Experimental results

Measurements on ZnSO3(H2O)2 (monoclinic) yield a monoclinic angle β of 98.93 °.

By experiment, one obtains for KGaSnSe4 (β, monoclinic, composition K0.996Ga1.038Sn0.963Se4) a monoclinic angle β of 98.653 °.

By experiment, one obtains for DyCl3(H2O)6 (298 K) a monoclinic angle β of 93.69 °.

Measurements on LiAlSi4O10 (petalite) yield a monoclinic angle β of 112.4 °.

Measurements on Ca2Cu(UO2)(CO3)4(H2O)6 (voglite) yield a monoclinic angle β of 104 °.

Measurements on TeCl4 (monoclinic) yield a monoclinic angle β of 116.5 °.

Measurements on Pr4Ni2Ti3Si4O22 yield a monoclinic angle β of 113.34 °.

Measurements on Pu (β, 423 K) yield a monoclinic angle β of 92.54 °.

Measurements on Ca2(Mg4.6Al1.4)(Si2.5Al5.5)O20(OH)4 (xanthophyllite) yield a monoclinic angle β of 100 °.

By experiment, one obtains for Gd6Br7C2 a monoclinic angle β of 124.73 °.

By experiment, one obtains for NbS3 (monoclinic) a monoclinic angle β of 97.5 °.

Measurements on BaAl2Ge2O8 (feldspar) yield a monoclinic angle β of 114.93 °.